[lab-measured] Zn2SiO4 (R-3, willemite, X-ray density from cell): density = 4.17 g/cm³
[lab-measured] KCl (sylvite, initial density of shock-wave samples): density = 1.986 g/cm³
[lab-measured] SnO2 (P42/mnm, cassiterite (rutile structure), 298 K): density = 6.975 g/cm³
[lab-measured] TiO2 (Pbca, brookite, specific gravity): density = 4.13 g/cm³